Values from experiment

formula	saturation moment per atom (measured) [μB]
CoCr2O4 (spinel, 4 K)	0.026